Laboratory data

composition & method & density [g/cm³] \\
\hline
BN (ceramic, h-BN) & experiment & 2.27 \\
Er4O4Se3 (X-ray density) & experiment & 8.48 \\
Mg0.9865In0.0135 (hexagonal, 298 K) & experiment & 1.8223 \\
Mn2(OH)(AsO4) (Pnnm, eveite) & experiment & 3.76 \\
PbNi(SeO3)2 (α, orthorhombic, calculated from X-ray cell) & experiment & 6.337 \\
Mg2SiO4 (Pnma, olivine) & experiment & 3.217 \\
USi & experiment & 10.4 \\
RhBi3 (β, metastable phase) & experiment & 11 \\